Reported measurements

Task: give the experimental result for Zn (P63/mmc, hcp, 298 K).
Answer: unit cell a = 2.67 Å, c = 4.95 Å

Task: give the experimental result for CrB (B_f (CrB type)).
Answer: unit cell a = 2.978 Å, b = 7.87 Å, c = 2.935 Å